Laboratory data

As measured, Nd (bcc) is found to have a melting point of 1292 K.
Li (Im-3m, bcc) was studied experimentally, and its melting point equals 453.69 K.
As measured, Ar (Fm-3m, fcc) is found to have a melting point of 83.78 K.
As measured, PbS (Fm-3m, galena) is found to have a melting point of 1370 K.
As measured, VSi2 is found to have a melting point of 1950 K.
As measured, Mn2P2O7 is found to have a melting point of 1474 K.
As measured, Ca is found to have a melting point of 1116 K.
BaSO4 (barite) was studied experimentally, and its melting point equals 1855 K.
CaAl2O4 (congruent) was studied experimentally, and its melting point equals 1875 K.
Yb2Si2O7 was studied experimentally, and its melting point equals 2120 K.
As measured, (ZrO2)0.88(Y2O3)0.12 (Fm-3m, cubic, typical composition, 12% yttria) is found to have a melting point of 3000 K.
GeO2 (hexagonal) was studied experimentally, and its melting point equals 1389 K.
As4O6 (monoclinic) was studied experimentally, and its melting point equals 585 K.
As measured, KClO3 is found to have a melting point of 641.6 K.
As measured, Ne (solid) is found to have a melting point of 24.48 K.
As measured, CaK2P2O7 is found to have a melting point of 1453 K.
As measured, Rb (triple point) is found to have a melting point of 312.42 K.
As measured, Hg (R-3m, A10) is found to have a melting point of 234.1 K.
Pd0.2Ni0.8 was studied experimentally, and its melting point equals 1552 K.
Mg2Al4Si5O18 (incongruent) was studied experimentally, and its melting point equals 1745 K.
MnSiO3 (incongruent) was studied experimentally, and its melting point equals 1570 K.
Ca2MgSi2O7 (tetragonal) was studied experimentally, and its melting point equals 1735 K.
MoO3 was studied experimentally, and its melting point equals 1070 K.
As measured, GdB6 (incongruent) is found to have a melting point of 2783 K.
As measured, NaI (Fm-3m, NaCl structure) is found to have a melting point of 928 K.
As measured, LaCl3 is found to have a melting point of 1145 K.
As measured, NbC (fcc) is found to have a melting point of 3828 K.
As measured, VC (cubic) is found to have a melting point of 2972 K.
LaI3 was studied experimentally, and its melting point equals 1062 K.
As measured, F2O (solid) is found to have a melting point of 49.4 K.
GaP (zincblende) was studied experimentally, and its melting point equals 1740 K.
As measured, TlInSe2 (I4/mcm, TlSe type) is found to have a melting point of 1040 K.